Experimental results

## GaAs (conduction band electrons, n-type)
Measured results
electron mass: 0.067 m_e

## InSb (1.2e+18 carriers per cm³, n-type, heavily doped, at Fermi level)
Measured results
electron mass: 0.032 m_e

## Ga0.47In0.53As (F-43m, zincblende, 298 K)
Measured results
electron mass: 0.04 m_e

## AlSb (mean value)
Measured results
electron mass: 0.3 m_e

## GaAs (zincblende)
Measured results
electron mass: 0.068 m_e

## GaAs (conduction band minimum, Γ valley)
Measured results
electron mass: 0.067 m_e

## CuI (F-43m, γ, zincblende)
Measured results
electron mass: 0.3 m_e

## Ga0.47In0.53As (band-edge, corrected for non-parabolicity and polaron, from GaAs-like phonon series, 97 K)
Measured results
electron mass: 0.04 m_e

## InP (averaged value)
Measured results
electron mass: 0.077 m_e

## InSb (negligible anisotropy)
Measured results
electron mass: 0.014 m_e

## InAs (Gamma6 band edge)
Measured results
electron mass: 0.023 m_e

## Mg2Si0.2Sn0.8 (polycrystal, 1.8e+20 carriers per cm³, density-of-states, n-type, Sb-doped, two conduction bands)
Measured results
electron mass: 1.26 m_e

## Si (Fd-3m, diamond, longitudinal)
Measured results
electron mass: 0.9 m_e

## Ge (cyclotron mass at indirect minimum, along [100], 1 K)
Measured results
electron mass: 0.1346 m_e

## Mg2Sn (polycrystal, density-of-states, Sb-doped n-type, 298 K)
Measured results
electron mass: 2 m_e

## Si (X valley, longitudinal, 298 K)
Measured results
electron mass: 0.92 m_e